Q: What melting point has been measured for CaSn?
A: 1260 K.

Task: give the experimental result for LaF3.
Answer: melting point 1800 K

Q: What melting point has been measured for CuI (cubic)?
A: 873 K.

Task: give the experimental result for As2S3 (approximate, depends strongly on heating rate).
Answer: melting point 592 K

Q: What melting point has been measured for CdCl2?
A: 841.15 K.

Task: give the experimental result for CdSe.
Answer: melting point 1512 K

Q: What melting point has been measured for Na2Fe2O4?
A: 1618 K.

Task: give the experimental result for Ti5Si4 (Zr5Si4 type).
Answer: melting point 2193 K

Q: What melting point has been measured for Ti3O5 (anosovite)?
A: 1991 K.

Task: give the experimental result for GeSe (Pnma, orthorhombic).
Answer: melting point 943 K

Q: What melting point has been measured for H2 (solid, normal hydrogen (25% para, 75% ortho), under own vapour pressure)?
A: 13.96 K.

Task: give the experimental result for LaAlO3.
Answer: melting point 2453 K

Task: give the experimental result for BaFe12O19 (M-type).
Answer: melting point 1611 K

Q: What melting point has been measured for H2Se?
A: 207 K.

Task: give the experimental result for B4C.
Answer: melting point 2722 K

Q: What melting point has been measured for Bi (rhombohedral)?
A: 544.4 K.

Task: give the experimental result for Ir (cubic).
Answer: melting point 2716 K

Task: give the experimental result for O2 (solid, freezing temperature at 1 atm).
Answer: melting point 54.4 K

Task: give the experimental result for RbBr.
Answer: melting point 953 K

Q: What melting point has been measured for Mg (approximate)?
A: 923 K.

Q: What melting point has been measured for Na2HPO4(H2O)12?
A: 309 K.

Q: What melting point has been measured for TiO2 (P42/mnm, rutile)?
A: 2090 K.

Task: give the experimental result for Pa.
Answer: melting point 1870 K

Q: What melting point has been measured for H3PO4 (monoclinic)?
A: 315 K.